Measured properties

compound, source, linear thermal expansion coefficient [10⁻⁶/K]
MnAl2O4 (273 to 973 K), measured, 8
"AlN (ceramic, typical sintered substrate with sintering additives, 298 to 473 K)", measured, 4
"Te (film, polycrystalline film, 313 K)", measured, 16.75
"SiO2 (amorphous, film, thermally grown oxide, guide value, 298 K)", measured, 0.5
"LiTaO3 (linear term of fit about 25 C, sample with Curie temperature 601 C, along a, 298 K)", measured, 16.2
"BaNdCo2O6 (double perovskite, oxygen-deficient (O6-delta), high-temperature range, may include chemical expansion, 623 to 1273 K)", measured, 23.8
"SiO2 (low cristobalite, along a, 301 to 491 K)", measured, 19.5
"ZrO2 (P21/c, polycrystal, monoclinic, transformed cubic single crystal, second cycle, 293 to 1443 K)", measured, 8.66
"Zr (α, in the basal plane, 473 K)", measured, 6.05
"CaCO3 (aragonite, first principal axis)", measured, 34.6
"ThO2 (ceramic, mean)", measured, 9.5
"SiO2 (tridymite, well-ordered tridymite S, after H3PO4 treatment, mean over axes, 293 to 733 K)", measured, 21
"SiO2 (amorphous, film, evaporated film, annealed at 400 C, not fully dense, 298 to 673 K)", measured, 1.4
"Mn (cubic, 273 to 373 K)", measured, 22.8
"YBa2Cu4O8 (average of a and b, in the basal plane, 293 K)", measured, 8
"Al2TiO5 (along b, 298 to 873 K)", measured, 19.4